In the laboratory, ThO2 (at 589.3 nm) shows a refractive index of 2.07.
In the laboratory, Na3PO4(H2O2)4(H2O)2 (at 589 nm, least principal value) shows a refractive index of 1.44.
According to lab measurements, MgSeO4(H2O)6 (at 589 nm, middle principal value) has a refractive index of 1.4892.
According to lab measurements, BiF3 (film, at 10000 nm) has a refractive index of 1.68.
According to lab measurements, BaSO4 (at 589 nm, baryte, mean over polarisations) has a refractive index of 1.64.
In the laboratory, ZnS (β, n_infinity, electronic long-wavelength limit) shows a refractive index of 2.258.
In the laboratory, Be2SiO4 (at 589 nm, phenacite, average over directions) shows a refractive index of 1.65.
According to lab measurements, Ca(VO)(Si4O10)(H2O)4 (Pnma, at 589 nm, cavansite, middle principal value) has a refractive index of 1.544.
According to lab measurements, BaF2 (at 5000 nm) has a refractive index of 1.45.
According to lab measurements, BaTiO3 (at 514 nm, tetragonal, in the basal plane) has a refractive index of 2.488.
In the laboratory, Na3AlF6 (visible spectrum) shows a refractive index of 1.33.
In the laboratory, PbCuCl2(OH)2 (at 589 nm, percylite, cubic) shows a refractive index of 2.05.
In the laboratory, Fe4As2O11 (at 589 nm, angelellite, least principal value) shows a refractive index of 2.13.
According to lab measurements, BeI2 (at 589 nm, orthorhombic, middle principal value) has a refractive index of 1.954.
According to lab measurements, Ca12Al14O33 (at 589 nm, mayenite) has a refractive index of 1.643.
In the laboratory, Ni (at 10600 nm, 298 K) shows a refractive index of 7.44.
According to lab measurements, KI (Tl-activated) has a refractive index of 1.68.
According to lab measurements, Hg2Cl2 (at 589 nm, calomel, along c) has a refractive index of 2.65.
According to lab measurements, Cu(UO2)2(PO4)2(H2O)8 (at 589 nm, along c) has a refractive index of 1.61.
In the laboratory, PbF2 (powder, orthorhombic, average index) shows a refractive index of 1.83.
In the laboratory, Na2SO4(H2O)10 (at 589 nm, mirabilite, greatest principal value) shows a refractive index of 1.398.
In the laboratory, KCl (Fm-3m, at 760.8 nm, sylvine, 293 K) shows a refractive index of 1.4838.
In the laboratory, HMgPO4(H2O)3 (at 589 nm, least principal value) shows a refractive index of 1.514.
In the laboratory, (K2S5O6)3(H2O)2 (at 589 nm, greatest principal value) shows a refractive index of 1.658.
According to lab measurements, Sc2O3 (film, at 300 nm) has a refractive index of 1.9.
According to lab measurements, CaBe2(PO4)2 (Pmmm, at 589 nm, hurlbutite, middle principal value) has a refractive index of 1.601.
According to lab measurements, TlCl (at 436 nm, 298 K) has a refractive index of 2.4.
In the laboratory, Ge (at 10600 nm) shows a refractive index of 4.
According to lab measurements, ZnTe (at 2000 nm, cubic) has a refractive index of 2.719.
In the laboratory, Rb2Ce(SO4)3(H2O)2 (at 589 nm, least principal value) shows a refractive index of 1.565.
According to lab measurements, Al (film, at 590.4 nm, evaporated in ultrahigh vacuum, unoxidized, composite data, 298 K) has a refractive index of 1.15.
In the laboratory, MgSiO3 (at 589 nm, monoclinic pyroxene, greatest principal value) shows a refractive index of 1.658.